Reported measurements

| composition | melting point [K], measured |
|---|---|
| La2O3 (approximate) | 2578 |
| ScCl3 (FeCl3 type) | 1240 |
| TiB2 | 3500 |
| Cu2Se (Fm-3m, α) | 1390 |
| Bi2Te3 | 861 |
| UN (cubic) | 3074 |
| Al3Zr | 1850 |
| Zr0.5Nb0.5C (cubic) | 3620 |
| Bi (trigonal) | 545 |
| Li2SO4 (cubic) | 1132 |
| AgSbTe2 (actual composition may be Ag19Sb29Te52) | 830 |
| Mn (δ, bcc) | 1517 |
| Ti2O3 | 2090 |
| NaF (Fm-3m, NaCl type) | 1261 |
| F2 (Pm-3n, cubic) | 53.54 |
| Os | 3273 |
| UO2 (unirradiated, stoichiometric) | 3120 |
| Dy (Im-3m, β, bcc) | 1681 |
| Cd3P2 | 1012 |
| CoAg(PO3)3 (incongruent) | 863 |
| LuB12 (incongruent) | 2623 |
| Ar (solid, melting or triple point) | 83.8 |
| CaSiO3 (wollastonite, metastable melting) | 1770 |
| MgTiO3 (incongruent) | 1953 |